Values from experiment

| formula | ferroelectric Curie temperature [K], measured |
|---|---|
| PbZr0.53Ti0.47O3 (perovskite, morphotropic phase boundary composition) | 633 |
| RbLiSO4 | 461 |
| TbMnO3 (perovskite, onset of cycloidal spin order inducing polarisation along c) | 28 |
| Pb2KNb5O15 | 723 |
| Ba2KNb5O15 (tungsten bronze) | 668 |
| (NH4)2BeF4 (improper ferroelectric, to incommensurate phase) | 177 |
| Pb0.9Sr0.1Zr0.51Ti0.49O3 (ceramic, approximate, doped with 0.1-1.0 wt% Cr2O3, at 1 MHz, diffuse transition) | 620 |
| Ba2NaNb4.25Ta0.75O15 (tungsten bronze) | 707 |
| (NH4)2BeF4 (transition from intermediate, presumed incommensurate phase) | 176 |
| LiNbO3 (4.6 mol% MgO-doped, stoichiometric) | 1480 |
| PbTa2O6 | 533 |
| SbSI (transition or Curie-Weiss temperature, source does not distinguish) | 292 |